Experimental results

Mn (γ, for Mn) by measurement -> ordered moment 2.4 μB
UO2 (Fm-3m, fluorite, for U) by measurement -> ordered moment 1.74 μB
NdBa2Cu3O6.1 (Cu2 site, at room temperature, for Cu, in the basal plane, 298 K) by measurement -> ordered moment 0.4 μB
Nd5Fe2B6 (for Fe, 1.8 K) by measurement -> ordered moment 0.8 μB
AlFe3 (Fe B site, ordered alloy, for Fe) by measurement -> ordered moment 2.18 μB
HoGa (powder, CrB type, for Ho, along c, 45 K) by measurement -> ordered moment 6.2 μB
Ba5Co5FO13 (10H, central octahedral Co3+ site of triplet, approximate, for Co) by measurement -> ordered moment 0.24 μB
ErPd2Sn (Fm-3m, L2_1 (Heusler), for Er) by measurement -> ordered moment 5.7 μB
NdMn2Si2 (approximate, common to the compound series, for Mn, 80 K) by measurement -> ordered moment 1.8 μB
NaFeGe2O6 (powder, incommensurate helical order, for Fe, 1.6 K) by measurement -> ordered moment 2.55 μB
NdCo2Si2 (for Nd) by measurement -> ordered moment 3.27 μB
Tm (low temperature, 4-3 layer antiphase structure, for Tm, along c) by measurement -> ordered moment 7 μB